According to lab measurements, Sn (tetragonal, for Sn) has an activation energy of diffusion of 105 kJ/mol. According to lab measurements, Cu (for Fe, 1103 to 1347 K) has an activation energy of diffusion of 216.9 kJ/mol. According to lab measurements, Fe (α, for Fe) has an activation energy of diffusion of 247 kJ/mol. In the laboratory, LiNbO3 (through Z-cut face, for Zr, along c, 1273 to 1373 K) shows an activation energy of diffusion of 378 kJ/mol. According to lab measurements, ZnO (approximate value, for O) has an activation energy of diffusion of 571 kJ/mol. According to lab measurements, Ba2YCu3O6.3 (tetragonal, chemical diffusion, approximate, same for x = 0.1-0.7 in O(7-x), for O) has an activation energy of diffusion of 115 kJ/mol. According to lab measurements, Cd (hexagonal, for Cd, in the basal plane, 420 to 587 K) has an activation energy of diffusion of 82 kJ/mol. In the laboratory, Se (for S, 490 K) shows an activation energy of diffusion of 26 kJ/mol. According to lab measurements, Sn (for Ag, along c, 403 to 503 K) has an activation energy of diffusion of 51.5 kJ/mol. In the laboratory, W (for Th) shows an activation energy of diffusion of 519.1 kJ/mol. According to lab measurements, Zr (polycrystal, α, very low N content, for N, 773 to 973 K) has an activation energy of diffusion of 241.4 kJ/mol. In the laboratory, Sn (for Hg, along [001], 450 to 500 K) shows an activation energy of diffusion of 106 kJ/mol.